Cs by measurement -> Young's modulus 1.69 GPa
Fe86P14 (amorphous, at magnetic saturation) by measurement -> Young's modulus 130 GPa
W (fibre) by measurement -> Young's modulus 406.8 GPa
Hf (polycrystal, 97% Hf, 2.8% Zr) by measurement -> Young's modulus 141 GPa